Laboratory data

According to lab measurements, NH4Br (solid, 298 K) has a standard entropy of 113 J/(mol K).
According to lab measurements, Ag2ZnGeS4 (298 K) has a standard entropy of 336.3 J/(mol K).
In the laboratory, Co (α, hexagonal, 298.15 K) shows a standard entropy of 30.04 J/(mol K).
In the laboratory, Be (α, 298.15 K) shows a standard entropy of 9.44 J/(mol K).
In the laboratory, CoCl2(H2O)2 (298 K) shows a standard entropy of 188.3 J/(mol K).
In the laboratory, AlF3 (298 K) shows a standard entropy of 66.53 J/(mol K).
According to lab measurements, GeS (298.15 K) has a standard entropy of 66 J/(mol K).
According to lab measurements, CaO (cubic) has a standard entropy of 40 J/(mol K).
According to lab measurements, HgO (yellow, 298 K) has a standard entropy of 69.87 J/(mol K).
According to lab measurements, (HBO2)3 (orthorhombic) has a standard entropy of 150 J/(mol K).
In the laboratory, InBr3 shows a standard entropy of 167 J/(mol K).
In the laboratory, Na2Ti3O7 (298 K) shows a standard entropy of 233.8 J/(mol K).
In the laboratory, HgI2 (α (red, tetragonal), 298.15 K) shows a standard entropy of 180 J/(mol K).
In the laboratory, Cu3SbS4 (298 K) shows a standard entropy of 298 J/(mol K).
In the laboratory, Yb2O3 (298 K) shows a standard entropy of 133 J/(mol K).
According to lab measurements, BaO (cubic) has a standard entropy of 70 J/(mol K).
In the laboratory, Mg3Si2O5(OH)4 (antigorite, 298.15 K) shows a standard entropy of 220.3 J/(mol K).
In the laboratory, NaBr (298 K) shows a standard entropy of 87.2 J/(mol K).
According to lab measurements, Mg3Si2O5(OH)4 (chrysotile, antigorite, 298.15 K) has a standard entropy of 221.3 J/(mol K).
In the laboratory, Cu (298 K) shows a standard entropy of 33.17 J/(mol K).
According to lab measurements, SrS (cubic) has a standard entropy of 68 J/(mol K).
In the laboratory, Sn (298.15 K) shows a standard entropy of 51.46 J/(mol K).
In the laboratory, TeI4 (298.15 K) shows a standard entropy of 264 J/(mol K).
In the laboratory, MnO shows a standard entropy of 59 J/(mol K).